Experimental results

Pb7S2Br10 (hexagonal) was studied experimentally, and its unit cell equals a = 12.27 Å.
Ti1.083S2 (P-3m1, 1T) was studied experimentally, and its unit cell equals a = 3.41 Å, c = 5.72 Å.
Ca(BF4)2 was studied experimentally, and its unit cell equals a = 9.28 Å, b = 8.91 Å, c = 13.37 Å.
YFe10Mo2 (I4/mmm, ThMn12 type) was studied experimentally, and its unit cell equals a = 8.54 Å, c = 4.79 Å.
As measured, Pb0.95Mn0.05Se (Fm-3m, NaCl type) is found to have a unit cell of a = 6.09 Å.
As measured, Al66Ti25Mn9 (Pm-3m, L1_2) is found to have a unit cell of a = 3.96 Å.
Cu45Ni29Sb26 (Fm-3m, Cu2MnAl type) was studied experimentally, and its unit cell equals a = 5.87 Å.
As measured, Fe2F5 (powder, tetragonal, rutile-related cell, 298 K) is found to have a unit cell of a = 8.05 Å, c = 9.56 Å.
As measured, YF3 (hexagonal high-temperature YF3 type, high-temperature modification, tentative hexagonal cell) is found to have a unit cell of a = 7.13 Å, c = 8.45 Å.
As measured, BPO4 (I-4, powder, low-cristobalite type, 1173 K) is found to have a unit cell of a = 4.39 Å, c = 6.65 Å.
As measured, FeAl2(SO4)4(H2O)22 (halotrichite) is found to have a unit cell of a = 6.2 Å, b = 24.26 Å, c = 21.26 Å.
As measured, YBa2Cu3O6.7 is found to have a unit cell of c = 11.71 Å.